- KBF4 (I, derived from high temperature enthalpy data, 298.15 K): heat capacity (experimental) 114.48 J/(mol K)
- Gd3Ga5O12 (garnet, undoped, approximate): heat capacity (experimental) 374 J/(mol K)
- W (298 K): heat capacity (experimental) 24.02 J/(mol K)
- Mg (298.15 K): heat capacity (experimental) 24.869 J/(mol K)
- Ca (Crystal I, 298.15 K): heat capacity (experimental) 25.929 J/(mol K)
- Pd: heat capacity (experimental) 26.7 J/(mol K)
- CaSO4(H2O)0.5 (α, 298.15 K): heat capacity (experimental) 119.7 J/(mol K)
- NaCl (Fm-3m, rock salt, mean over range, 286 to 318 K): heat capacity (experimental) 53.6 J/(mol K)